Laboratory data

By experiment, one obtains for RbI (300 K) a linear thermal expansion coefficient of 40 10⁻⁶/K.

Measurements on CrN (porosity 9.9%, 1123 to 1313 K) yield a linear thermal expansion coefficient of 7.5 10⁻⁶/K.

Measurements on Hg (solid, in the basal plane, 158 K) yield a linear thermal expansion coefficient of 38 10⁻⁶/K.

Measurements on Y2O3 (cubic) yield a linear thermal expansion coefficient of 8.1 10⁻⁶/K.

Measurements on AlN (P63mc, ceramic, wurtzite, hot-pressed, 293 to 473 K) yield a linear thermal expansion coefficient of 4.3 10⁻⁶/K.

Measurements on Al (99.996% pure, 293 to 373 K) yield a linear thermal expansion coefficient of 24 10⁻⁶/K.

Measurements on Mg2Al4Si5O18 (cordierite) yield a linear thermal expansion coefficient of 2.8 10⁻⁶/K.

Measurements on AlAg2 (polycrystal, polycrystalline average derived from measured a- and c-axis expansion, 400 K) yield a linear thermal expansion coefficient of 18 10⁻⁶/K.

Measurements on GaAs (smoothed curve through literature data, 300 K) yield a linear thermal expansion coefficient of 6 10⁻⁶/K.

Measurements on Cr (20 K) yield a linear thermal expansion coefficient of 0.07 10⁻⁶/K.

By experiment, one obtains for V (1000 K) a linear thermal expansion coefficient of 12 10⁻⁶/K.

Measurements on CaS (Fm-3m, NaCl type) yield a linear thermal expansion coefficient of 12 10⁻⁶/K.

By experiment, one obtains for CsI (traces of 0.01% Na, 0.05% Rb) a linear thermal expansion coefficient of 49 10⁻⁶/K.

Measurements on Ge (diamond) yield a linear thermal expansion coefficient of 5.8 10⁻⁶/K.

Measurements on W (293 to 1273 K) yield a linear thermal expansion coefficient of 4 10⁻⁶/K.

By experiment, one obtains for Al2O3 (ceramic, 99.7% purity, 273 to 573 K) a linear thermal expansion coefficient of 6.7 10⁻⁶/K.

Measurements on Ni (700 K) yield a linear thermal expansion coefficient of 16 10⁻⁶/K.

Measurements on Al (polycrystal, 99.992% Al sheet, H111 temper, 293 to 373 K) yield a linear thermal expansion coefficient of 24 10⁻⁶/K.

Measurements on BN (ceramic, hexagonal, hot isostatically pressed, porosity up to 2%) yield a linear thermal expansion coefficient of 4.1 10⁻⁶/K.

By experiment, one obtains for As0.25Se0.75 (amorphous) a linear thermal expansion coefficient of 33 10⁻⁶/K.

By experiment, one obtains for AgBr (313 K) a linear thermal expansion coefficient of 35 10⁻⁶/K.

By experiment, one obtains for CaSO4(H2O)2 (gypsum, tensor component alpha33, Cartesian axes, b unique, along x3, 298 K) a linear thermal expansion coefficient of 18 10⁻⁶/K.

By experiment, one obtains for GdVO4 (Nd-doped laser crystal, along a) a linear thermal expansion coefficient of 1.5 10⁻⁶/K.

Measurements on Ti (commercial purity, 293 to 373 K) yield a linear thermal expansion coefficient of 8 10⁻⁶/K.

By experiment, one obtains for Tl (293 K) a linear thermal expansion coefficient of 29 10⁻⁶/K.

By experiment, one obtains for Cr2(MoO4)3 (orthorhombic Sc2(WO4)3 type, along b, 693 to 1023 K) a linear thermal expansion coefficient of 6.3 10⁻⁶/K.

By experiment, one obtains for SiC (ceramic, β, cubic, CVD material) a linear thermal expansion coefficient of 5.5 10⁻⁶/K.

By experiment, one obtains for LiF (Fm-3m, NaCl structure, 800 K) a linear thermal expansion coefficient of 49 10⁻⁶/K.

By experiment, one obtains for Ti (commercially pure, grade 1, 298 K) a linear thermal expansion coefficient of 8.6 10⁻⁶/K.

By experiment, one obtains for CrB (298 K) a linear thermal expansion coefficient of 12 10⁻⁶/K.

Measurements on Yb2W3O12 (orthorhombic, along c, 323 to 973 K) yield a linear thermal expansion coefficient of -7 10⁻⁶/K.

Measurements on SiC (hexagonal, along c, 700 to 750 K) yield a linear thermal expansion coefficient of 4 10⁻⁶/K.